In0.53Al0.11Ga0.36As (film, at 1500 nm) | measured | refractive index 3.48
Ge (at 10270 nm, 204 K) | measured | refractive index 3.9674
As20Ge20S60 (amorphous, film, at 632.8 nm, after light exposure, film under 100 nm thick) | measured | refractive index 2.28
Au (film, at 2000 nm) | measured | refractive index 0.55
BaHPO4 (at 589 nm, orthorhombic, least principal value) | measured | refractive index 1.617
KCl (at 59.9 nm) | measured | refractive index 1.07
ZnSe (film, at 600 nm, evaporated, substrate at 250 C) | measured | refractive index 2.71
Al2O3 (R-3c, at 6200 nm, corundum, absorbing region, 293 K) | measured | refractive index 1.51
SiO2 (at 589 nm, silica-ZSM-48, mean index, microporous framework) | measured | refractive index 1.416
Cs2LiYCl6 (Ce-doped) | measured | refractive index 1.81
Cu2AsO4OH (at 589 nm, middle principal value) | measured | refractive index 1.8
BeSeO4(H2O)4 (at 589 nm, least principal value) | measured | refractive index 1.4664
TiO2 (at 488 nm, along c) | measured | refractive index 3.08
LiF (at 404.66 nm, 293 K) | measured | refractive index 1.3985
InAs (optical region) | measured | refractive index 3.5
Hf (at 2384 nm, in the basal plane) | measured | refractive index 2.25